Measured properties

Ni (Fm-3m, fcc, 373 K) was studied experimentally, and its thermal conductivity equals 82.9 W/(m K).

As measured, Al2O3 (ceramic, 99.5% pure, 3.89 g/cm3, 293 K) is found to have a thermal conductivity of 34.7 W/(m K).

LaFe3CoSb12 (Im-3, filled skutterudite, 298 K) was studied experimentally, and its thermal conductivity equals 1.6 W/(m K).

Sn (473 K) was studied experimentally, and its thermal conductivity equals 59.8 W/(m K).

As measured, C (graphite, single crystal or low-porosity sintered, 1273 K) is found to have a thermal conductivity of 62.3 W/(m K).

Na (solid near melting point) was studied experimentally, and its thermal conductivity equals 135 W/(m K).

As measured, YVO4 (I41/amd, zircon, undoped, along a, 300 K) is found to have a thermal conductivity of 9.6 W/(m K).

Pd (173 K) was studied experimentally, and its thermal conductivity equals 72 W/(m K).

As measured, La2AlTaO7 (ceramic, mean over range, 293 to 1473 K) is found to have a thermal conductivity of 1.71 W/(m K).

MgO (298 K) was studied experimentally, and its thermal conductivity equals 43.5 W/(m K).

CdTe (F-43m, sphalerite) was studied experimentally, and its thermal conductivity equals 5.5 W/(m K).

SiO2 (amorphous, 973 K) was studied experimentally, and its thermal conductivity equals 2.26 W/(m K).

PbSe (polycrystal, lattice part, n-type, 1% Sb doped, 873 K) was studied experimentally, and its thermal conductivity equals 0.62 W/(m K).

As measured, CdSnAs2 (298 K) is found to have a thermal conductivity of 4 W/(m K).

As measured, ThN (high-density zone-melted, interpolated between measurements, 300 K) is found to have a thermal conductivity of 51.1 W/(m K).

As measured, Pt (commercially pure, 373 K) is found to have a thermal conductivity of 71 W/(m K).

As measured, Eu8Ga16Ge30 (Pm-3n, type I clathrate, lattice part, 10 K) is found to have a thermal conductivity of 0.22 W/(m K).

As measured, Zn (673 K) is found to have a thermal conductivity of 96 W/(m K).

As measured, SrSO4 (celestine, along c, 298 K) is found to have a thermal conductivity of 1.9 W/(m K).

BaF2 (Fm-3m, fluorite, 286 K) was studied experimentally, and its thermal conductivity equals 11.72 W/(m K).

As measured, UN (1000 K) is found to have a thermal conductivity of 23.3 W/(m K).

As measured, Cu (fcc) is found to have a thermal conductivity of 397 W/(m K).

As measured, Fe (polycrystal, vacuum-melted electrolytic iron, mean grain count 634, 273 K) is found to have a thermal conductivity of 84.35 W/(m K).

As measured, Pb (273 to 373 K) is found to have a thermal conductivity of 33 W/(m K).

Os (573 K) was studied experimentally, and its thermal conductivity equals 85 W/(m K).

As measured, Al2O3 (sapphire, Ti-doped laser crystal, 298 K) is found to have a thermal conductivity of 28 W/(m K).

As measured, Ag (99.98% pure, 273 K) is found to have a thermal conductivity of 418 W/(m K).

As measured, H2 (solid, solid para-H2 with 0.5% ortho, 2.5 K) is found to have a thermal conductivity of 100 W/(m K).

Ti (polycrystal, commercially pure, JIS grade 2, 298 K) was studied experimentally, and its thermal conductivity equals 17 W/(m K).

As measured, Si3N4 (ceramic, β, tape-cast, grain-oriented, along casting direction) is found to have a thermal conductivity of 155 W/(m K).

As measured, SiC (ceramic, approximate, hot-pressed, 298 K) is found to have a thermal conductivity of 105 W/(m K).

As measured, U (orthorhombic) is found to have a thermal conductivity of 29.7 W/(m K).